According to lab measurements, Ca(OH)2 (hexagonal, anisotropic crystal) has a refractive index of 1.6. In the laboratory, GaP (F-43m, at 1058 nm, zincblende) shows a refractive index of 3.1. According to lab measurements, As40S60 (amorphous, film, at 632.8 nm, after halogen lamp exposure) has a refractive index of 2.5. According to lab measurements, K2Cu(SO4)2(H2O)6 (at 656 nm, least principal value) has a refractive index of 1.5.